Measured properties

Gd (hcp) | lab-measured | Young's modulus 57.3 GPa
Yb2SiO5 | lab-measured | Young's modulus 149 GPa
Bi (low reliability, 293 K) | lab-measured | Young's modulus 34.1 GPa
Zr (commercial zirconium) | lab-measured | Young's modulus 96.5 GPa
Ti (without pores) | lab-measured | Young's modulus 113 GPa
Au (polycrystal, cast, 99.99% pure) | lab-measured | Young's modulus 74.4 GPa
Cu (polycrystal, drawn rod) | lab-measured | Young's modulus 122.58 GPa
BaTiO3 (ceramic) | lab-measured | Young's modulus 117 GPa
W0.970Re0.030 (W-3 wt% Re) | lab-measured | Young's modulus 403 GPa
Si3N4 (ceramic, hot-pressed with MgO sintering aid, 298 K) | lab-measured | Young's modulus 300 GPa
Y2SiO5 (C2/c, ceramic, X2) | lab-measured | Young's modulus 123 GPa
BeO (ceramic, sintered, 3.5% porosity, 1473 K) | lab-measured | Young's modulus 124 GPa
Ta0.98O0.02 (oxygen dissolved in annealed tantalum) | lab-measured | Young's modulus 193 GPa
Fe (commercial purity, typical) | lab-measured | Young's modulus 207 GPa
AlN (packaging-grade ceramic) | lab-measured | Young's modulus 275 GPa
PbZn0.31Nb0.62Ti0.07O3 (1/s11 at constant electric field, along 1 axis) | lab-measured | Young's modulus 14.8 GPa
Fe (Im-3m, α, minimum over crystal directions) | lab-measured | Young's modulus 132 GPa
Ge0.25Se0.75 (amorphous) | lab-measured | Young's modulus 17.17 GPa
Al2O3 (whisker, along its axis, average) | lab-measured | Young's modulus 414 GPa
SiO2 (amorphous, silica glass, 823 K) | lab-measured | Young's modulus 79.3 GPa
BeO (ceramic) | lab-measured | Young's modulus 414 GPa
Al87Fe6.7Gd6.3 (amorphous) | lab-measured | Young's modulus 58 GPa
SiC (ceramic, α, hot-pressed, minor β and glassy grain boundary phase) | lab-measured | Young's modulus 442 GPa
SiC (ceramic, hot-pressed, zero porosity) | lab-measured | Young's modulus 420 GPa
Ni (isotropic, unmagnetised) | lab-measured | Young's modulus 219.2 GPa
Re (hcp, 293 K) | lab-measured | Young's modulus 460 GPa
Ti (polycrystal, pure) | lab-measured | Young's modulus 107 GPa
SrF2 (polycrystal, cubic, isotropic average from single-crystal data, 293 K) | lab-measured | Young's modulus 90 GPa
SiO2 (amorphous, film, low-density e-beam evaporated film, well below bulk silica) | lab-measured | Young's modulus 13.3 GPa
Cu (polycrystal, quarter hard, 295 K) | lab-measured | Young's modulus 130 GPa
Si3N4 (amorphous, film, LPCVD at 850 °C, as deposited) | lab-measured | Young's modulus 260 GPa
Al2O3 (ceramic, 99.5% alumina, >99% dense, microwave-annealed 1400 C, 50 mm tile) | lab-measured | Young's modulus 370.4 GPa